Reported measurements

Measurements on Ni3(PO4)2 (grand mean over phosphate tetrahedra, for P-O) yield a bond length of 1.548 Å.
Measurements on NH4HF2 (Pmna, F(1)-H-F(1) across hydrogen bond, for F-F) yield a bond length of 2.275 Å.